Na3P3O9(H2O) by measurement -> unit cell a = 8.5 Å, b = 13.189 Å, c = 7.558 Å
Cd4GeSe6 (monoclinic) by measurement -> unit cell c = 12.802 Å
La0.6Ca0.4MnO3 (powder, cubic perovskite, doubled pseudo-cell, 67% of Mn as Mn4+, 298 K) by measurement -> unit cell a = 7.612 Å
Co2P (Ni2Si type) by measurement -> unit cell a = 6.67 Å, c = 3.54 Å
Al4.578V0.136Si1.286O9.711 (mullite, V4+, formula from wt% analysis) by measurement -> unit cell a = 7.551 Å, b = 7.698 Å, c = 2.894 Å
Mn2Hg5 (Mn2Hg5 type) by measurement -> unit cell a = 9.758 Å, c = 2.998 Å
Mn3.25Ge (Mg3Cd type, 23.8 at% Ge, annealed at 750 C for 48 h) by measurement -> unit cell a = 5.336 Å
CuMg2 by measurement -> unit cell a = 5.29 Å, c = 18.33 Å